{"formula": "OsSi2 (orthorhombic, shortest, from crystal structure data, for Os-Si)", "source": "lab-measured", "bond length [Å]": 2.439}
{"formula": "CaSn(BO3)2 (R-3, nordenskioldite, dolomite type, for B-O)", "source": "lab-measured", "bond length [Å]": 1.377}
{"formula": "NbS2Cl2 (monoclinic, to S2 site, for Nb-S)", "source": "lab-measured", "bond length [Å]": 2.51}
{"formula": "Rb2S (Fm-3m, antifluorite, for Rb-S)", "source": "lab-measured", "bond length [Å]": 3.32}
{"formula": "Na4Sn2Ge4O12(OH)4 (P-1, shortest at Sn(1) site, for Sn-O)", "source": "lab-measured", "bond length [Å]": 2.013}
{"formula": "SrSe (Fm-3m, rock-salt, for Sr-Se)", "source": "lab-measured", "bond length [Å]": 3.11}
{"formula": "Ba1.14Mo8O16 (Mo1-O4 edge, distorted cluster, for Mo-O)", "source": "lab-measured", "bond length [Å]": 2.079}
{"formula": "NbI4 (for Nb-Nb)", "source": "lab-measured", "bond length [Å]": 3.31}
{"formula": "Bi4Se3 (shortest of several Bi-Se distances, for Bi-Se)", "source": "lab-measured", "bond length [Å]": 2.9}
{"formula": "LiNiO2 (R-3m, α-NaFeO2 type, four short bonds of distorted NiO6 octahedron, for Ni-O)", "source": "lab-measured", "bond length [Å]": 1.91}
{"formula": "Cu (fcc, for Cu-Cu)", "source": "lab-measured", "bond length [Å]": 2.56}
{"formula": "UO2 (for U-O)", "source": "lab-measured", "bond length [Å]": 2.37}
{"formula": "Ni (Fm-3m, fcc, for Ni-Ni, 298 K)", "source": "lab-measured", "bond length [Å]": 2.49}
{"formula": "TeO2 (α (tetragonal), equatorial bond, for Te-O)", "source": "lab-measured", "bond length [Å]": 1.903}
{"formula": "Sb2V3 (R-3m, Fe3Sn2 type, shortest V-V distance, for V-V)", "source": "lab-measured", "bond length [Å]": 2.46}
{"formula": "Rb9O2 (for Rb-O)", "source": "lab-measured", "bond length [Å]": 2.7}
{"formula": "KCl0.65Br0.35 (for K-Br, 80 K)", "source": "lab-measured", "bond length [Å]": 3.195}
{"formula": "GaSb (F-43m, zincblende, for Ga-Sb)", "source": "lab-measured", "bond length [Å]": 2.649}
{"formula": "BeSe (for Be-Se)", "source": "lab-measured", "bond length [Å]": 2.225}
{"formula": "Mn2O3 (Pbca, orthorhombically distorted bixbyite, average around Mn(4) site, for Mn-O)", "source": "lab-measured", "bond length [Å]": 2.043}
{"formula": "V (Im-3m, bcc, for V-V)", "source": "lab-measured", "bond length [Å]": 2.6274}
{"formula": "P4S5 (P21/m, β, uncorrected for libration, for P-P)", "source": "lab-measured", "bond length [Å]": 2.284}
{"formula": "NdAl3(BO3)4 (R32, Al-O(2), for Al-O)", "source": "lab-measured", "bond length [Å]": 1.947}
{"formula": "Cs2UO4 (uranyl bond, for U-O)", "source": "lab-measured", "bond length [Å]": 1.91}
{"formula": "CaAl4Si2O10(OH)2 (margarite, mean of four bonds, tetrahedral Al site T1, for Al-O)", "source": "lab-measured", "bond length [Å]": 1.747}
{"formula": "Ca3N2 (Ia-3, α, bixbyite, mean over 4 neighbours, for Ca-N)", "source": "lab-measured", "bond length [Å]": 2.47}
{"formula": "FeF2 (P42/mnm, C4, for Fe-F)", "source": "lab-measured", "bond length [Å]": 2.12}
{"formula": "VCu3S4 (P-43m, sulvanite, for Cu-S)", "source": "lab-measured", "bond length [Å]": 2.28}
{"formula": "SiO2 (P3121, α quartz, two longer bonds of the tetrahedron, for Si-O)", "source": "lab-measured", "bond length [Å]": 1.62}
{"formula": "CdSe (P63mc, wurtzite, to the three neighbours in the same layer, for Cd-Se)", "source": "lab-measured", "bond length [Å]": 2.64}
{"formula": "PrP (Fm-3m, NaCl type (B1), for Pr-P)", "source": "lab-measured", "bond length [Å]": 2.946}
{"formula": "(Xe2F11)2NiF6 (axial bond, Xe(2) site, for Xe-F)", "source": "lab-measured", "bond length [Å]": 1.82}